Measured properties

As measured, Ba3.75Nd9.5Ti18O54 (ceramic, microwave frequency) is found to have a static permittivity of 79. As measured, MgNb2O6 (ceramic, 298 K) is found to have a static permittivity of 21. As measured, KAlSi3O8 (orthoclase (adularia), radio frequencies, natural mineral, along a) is found to have a static permittivity of 5.5. BaTiTe3O9 (ceramic, microwave frequency, single-phase ceramic sintered at 625-700 C) was studied experimentally, and its static permittivity equals 29.